composition	hole mobility (experimental) [cm²/(V s)]
Si (film, 5.7e+15 carriers per cm³, p-type, 1.5 um (100) heteroepitaxial film on sapphire, as deposited, Hall)	185
GaN	30
CdSe	15
Si (very pure material, drift, 300 K)	480